Measured properties

MgBaF4 (at 1064 nm, d31, relative to d36 of KDP) | measured | second-harmonic coefficient 0.022 pm/V
K3Li2Nb5O15 (at 1064.2 nm, d31, relative to quartz d11) | measured | second-harmonic coefficient 5.8 pm/V